compound, source, unit cell
"IrSb2 (arsenopyrite, 298 K)", experimental, a = 6.58 Å
"TaBe12 (I4/mmm, ThMn12 type)", experimental, "a = 7.33 Å, c = 4.27 Å"
La3Ni2B2N3 (tetragonal), experimental, c = 20.54 Å
Cs2MnO4, experimental, "a = 8.36 Å, b = 11.05 Å, c = 6.25 Å"
"KCoF4 (orthorhombic, 298 K)", experimental, "a = 7.53 Å, b = 7.58 Å, c = 5.79 Å"
"TlBr (Pm-3m, CsCl type)", experimental, a = 3.98 Å
"SnS1.6Se0.4 (P-3m1, CdI2 type (C6))", experimental, "a = 3.68 Å, c = 5.96 Å"
"Ca2MnO3.80F0.20 (I4/mmm, K2NiF4 type)", experimental, "a = 3.7 Å, c = 12.02 Å"
"CuHgSCl (orthorhombic, 295 K)", experimental, "a = 9.84 Å, b = 17.75 Å, c = 4.1 Å"
NiScSi3, experimental, "a = 3.81 Å, b = 3.83 Å, c = 20.62 Å"
"Na3Ca3InP4 (hexagonal, 200 K)", experimental, "a = 9.36 Å, c = 7.15 Å"
YNiAl4 (YNiAl4 type), experimental, "a = 4.08 Å, c = 6.62 Å"
"Cs2PuF6 (P-62m, β1)", experimental, "a = 7.18 Å, c = 4.11 Å"
"(PbS)1.12VS2 (monoclinic misfit layer, VS2 sublattice)", experimental, b = 3.26 Å
"ThCl4 (I41/amd, β)", experimental, c = 7.46 Å
"NaTlO2 (R-3m, α-NaFeO2 type)", experimental, "a = 3.35 Å, c = 16.5 Å"